Laboratory data

formula, source, cohesive energy [kJ/mol]
Li (standard sublimation enthalpy to gaseous atoms), measured, 161
"Sn (grey, sublimation enthalpy to atomic gas at 298 K, 298 K)", measured, 303
"Ta (standard enthalpy of atomization at 298 K, 298 K)", measured, 786.6
Ni (sublimation enthalpy to gas), measured, 423
"Yb (atomization enthalpy of standard state, 298 K)", measured, 152.1
"Sn (I41/amd, A5, enthalpy of sublimation at 298 K, 298 K)", measured, 301.2
"Bi (rhombohedral, enthalpy of atomization at 298 K, 298 K)", measured, 207.1
"Sm (sublimation enthalpy to atoms at 298 K, 298 K)", measured, 206.7
"C (enthalpy of formation of monatomic gas at 298 K, 298 K)", measured, 716.7
"Li (Im-3m, bcc, enthalpy of sublimation, 293.15 K)", measured, 161.6
"Er (atomization enthalpy at 298 K, not 0 K, 298 K)", measured, 316.4
"In (enthalpy of atomization at room temperature, 298 K)", measured, 244
Tc (sublimation enthalpy), measured, 661
"Ba (atomization enthalpy at 298 K, 298 K)", measured, 182
"Tc (hcp, standard enthalpy of atomisation, 298 K)", measured, 677
"C (graphite, heat of sublimation to monatomic gas, 300 K)", measured, 716.9